Measured properties

formula, source, superconducting temperature [K]
"HgBa2Ca2Cu3O8 (P4/mmm, Hg-1223)", measured, 135
"MoRe (P42/mnm, D8b)", measured, 6
"HgBa2Ca2Cu3O8 (P4/mmm, Hg-1223, with excess oxygen delta)", measured, 134
Na0.35CoO2(H2O) (approximate value), measured, 5
"Tl2Ba2Ca2Cu3O10 (highest value, nominal oxygen content)", measured, 125
"Bi2Sr2CaCu2O8 (Bi-2212, approximate, prepared in air, overdoped with excess oxygen)", measured, 80
"Pr1.82Ce0.18CuO4 (electron-doped, slightly oxygen-deficient (O4-delta, delta unspecified))", measured, 11
YBa2Cu3O7, measured, 85
"YBa2Cu4O8 (Cmmm, approximate maximum value)", measured, 80
YBa2Cu4O8 (Y124), measured, 80
"AuNb3 (Pm-3n, A15)", measured, 11.5
SnMo6S8 (Chevrel), measured, 11.8
"Zn (P63/mmc, hcp)", measured, 0.88
AuSn4 (D1c), measured, 2.38
PbMo6S8 (approximate value), measured, 15
"Bi2Sr2CaCu2O8 (Bi-2212, nominal formula, oxygen content slightly off-stoichiometric (y unspecified))", measured, 80
"Nb3Sn (amorphous, approximate value)", measured, 3
"Tl2Ba2CaCu2O8 (film, Tl-2212, c-axis-oriented film on (100) LaAlO3)", measured, 107
Rh, measured, 0.0003
"YBa2Cu3O6.8 (ceramic, orthorhombic)", measured, 94
"Nb3Sn (Pm-3n, A15)", measured, 18.04
Re3Si5Y2 (Sc2Fe3Si5 type), measured, 1.76
"Hg0.8Tl0.2Ba2CuO4.233 (ceramic, oxygen annealed)", measured, 106
"Ti0.647Nb0.303Mo0.05 (annealed 1300 C, cold rolled)", measured, 8.2
HgBa2CuO4.055, measured, 78.2
Cs2RbC60 (zero magnetic field), measured, 33
"Ti0.023Ta0.977 (polycrystal, β, homogenized and cold-worked)", measured, 4.9
MoBe22, measured, 2.51
"MoC (Fm-3m, B1, onset of broad transition, splat cooled)", measured, 14.3
KC4 (synthesized under high pressure), measured, 5.5
Ge13Lu3Ru4 (cP40 (Pr3Rh4Sn13 type)), measured, 2.3
Nb3Te4 (Nb3Te4 type), measured, 1.8